CoO was studied experimentally, and its melting point equals 2078 K. As measured, CuFeS2 (I-42d, chalcopyrite, contradictory reports, other value 1120 K) is found to have a melting point of 1150 K. WC (approximate) was studied experimentally, and its melting point equals 3050 K. NaSb was studied experimentally, and its melting point equals 738 K. As measured, Er3Ga5O12 is found to have a melting point of 2038 K. Ba8Ga16Sn30 (I-43m, type-VIII clathrate) was studied experimentally, and its melting point equals 723 K. Nb was studied experimentally, and its melting point equals 2739 K. As measured, ZnSiAs2 (I-42d, chalcopyrite, approximate) is found to have a melting point of 1350 K. Gd was studied experimentally, and its melting point equals 1580 K. As measured, ZnO (hexagonal) is found to have a melting point of 2250 K. Nb2O5 (monoclinic) was studied experimentally, and its melting point equals 1773 K. GeH4 (I) was studied experimentally, and its melting point equals 107.25 K.